{"formula": "TiO2 (polycrystal, tetragonal, isotropic average from single-crystal data, 293 K)", "source": "experimental", "Poisson's ratio": 0.268}
{"formula": "Si (p-type, along [111], 298 K)", "source": "experimental", "Poisson's ratio": 0.18}
{"formula": "SiC (film, 773 K)", "source": "experimental", "Poisson's ratio": 0.159}
{"formula": "UO2 (polycrystal, cubic, 293 K)", "source": "experimental", "Poisson's ratio": 0.319}
{"formula": "Na (polycrystal, bcc, Voigt average from single-crystal elastic constants)", "source": "experimental", "Poisson's ratio": 0.292}
{"formula": "Pb", "source": "experimental", "Poisson's ratio": 0.425}
{"formula": "Bi2S2.52Se0.29Cl0.19 (polycrystal, 298 K)", "source": "experimental", "Poisson's ratio": 0.23}
{"formula": "Mg2Pb (from cubic elastic compliances, -s12/s11, along [100])", "source": "experimental", "Poisson's ratio": 0.23}
{"formula": "Er (derived from other measured elastic data)", "source": "experimental", "Poisson's ratio": 0.238}
{"formula": "Ni (unmagnetised, soft, 293 K)", "source": "experimental", "Poisson's ratio": 0.312}
{"formula": "V (Im-3m, polycrystal, bcc, derived from measured elastic moduli)", "source": "experimental", "Poisson's ratio": 0.35}
{"formula": "Re (polycrystal, hexagonal, derived from measured elastic moduli)", "source": "experimental", "Poisson's ratio": 0.26}